Experiment gives Ge (diamond cubic, n-type, 45 ohm cm, 298 K) an elastic constant C12 of 48.3 GPa.
Experiments find that Al (Fm-3m, fcc, 600 K) has an elastic constant C12 of 57.58 GPa.
Experiment gives La3Ga5SiO14 (P321, langasite, 1224 K) an elastic constant C12 of 96.4 GPa.
Experiments find that MnF2 (P42/mnm, rutile) has an elastic constant C12 of 81.6 GPa.
Experiment gives NaF (Fm-3m, rock-salt) an elastic constant C12 of 25 GPa.
Experiment gives NbN (film, epitaxial single-crystal film on MgO(001), from SAW dispersion inversion) an elastic constant C12 of 152 GPa.
Experiment gives Be (hexagonal) an elastic constant C12 of 21.1 GPa.
Experiments find that NaI (Fm-3m, NaCl type, adiabatic, 298 K) has an elastic constant C12 of 9.15 GPa.